Laboratory data

As measured, Na5Fe3F14 (tetragonal high-temperature form) is found to have a unit cell of c = 10.38 Å.